Measurements on GdCr4Al8 (I4/mmm, CeMn4Al8 type) yield a unit cell of a = 8.967 Å, c = 5.128 Å.
Measurements on LiAlSi2O6 (spodumene) yield a unit cell of a = 9.5 Å, c = 5.24 Å.